Values from experiment

| formula | melting point [°C], experimental |
|---|---|
| Sb2S3 (orthorhombic) | 550 |
| TlBr3(H2O)4 | 40 |
| Cl2 (solid, triple point) | -100.97 |
| NiSi2 (Fm-3m, C1) | 994 |